Reported measurements

Measurements on La0.8Ca0.2Cr0.87Co0.1Fe0.03O3 (direct, (αhν)^2 plot, UV-vis absorption) yield an optical gap of 2.4 eV.
By experiment, one obtains for ZnO (film, direct, sputtered at room temperature on polyimide, transmittance) an optical gap of 3.32 eV.
By experiment, one obtains for CdS (powder, rods 50 nm in diameter, UV-Vis DRS) an optical gap of 2.4 eV.
By experiment, one obtains for EuS an optical gap of 1.65 eV.